compound, source, refractive index
"LiF (at 589 nm, cubic, 298 K)", measured, 1.3921
"K2MoOS3(KCl) (at 1320 nm, along a, 298 K)", measured, 1.815